Experimental results

By experiment, one obtains for CuInSe2 (film, chalcopyrite, in-plane, Cu-rich MBE film on GaAs (001)) a unit cell of a = 5.788 Å.
By experiment, one obtains for Rb2Mg2(SO4)3 (P213, langbeinite) a unit cell of a = 10.005 Å.
Measurements on In0.2Sn6Bi1.8Se9 (orthorhombic) yield a unit cell of a = 4.181 Å, b = 13.799 Å, c = 31.953 Å.
By experiment, one obtains for Mn0.17Nb6F1.66O14.34 (LiNb6O15F type) a unit cell of a = 16.677 Å, b = 3.962 Å, c = 8.902 Å.
Measurements on Cu3(CO3)2(OH)2 (azurite) yield a unit cell of a = 5 Å, b = 5.85 Å, c = 10.35 Å.
Measurements on FeAl2O4 (Fd-3m, spinel) yield a unit cell of a = 8.119 Å.
By experiment, one obtains for Sm1.10Sr1.90Cu2O5.55 (orthorhombic) a unit cell of a = 3.747 Å, b = 11.439 Å, c = 20.058 Å.
By experiment, one obtains for CoO (rock-salt) a unit cell of a = 4.259 Å.
By experiment, one obtains for Co2TaAl (298 K) a unit cell of a = 5.93 Å.
Measurements on KAl(NH2)4 (α, orthorhombic) yield a unit cell of a = 10 Å, b = 5.8 Å, c = 10.14 Å.
By experiment, one obtains for VOCl (FeOCl type) a unit cell of b = 7.91 Å.
By experiment, one obtains for Sn0.88Ge0.12Te (Fm-3m, rock-salt (Fm-3m)) a unit cell of a = 6.271 Å.